Laboratory data

## Ra
Experimental results
melting point: 700.1 °C

## CaFe4O7 (incongruent)
Experimental results
melting point: 1227 °C

## CaSO4
Experimental results
melting point: 1460 °C

## In (face-centered tetragonal)
Experimental results
melting point: 156.61 °C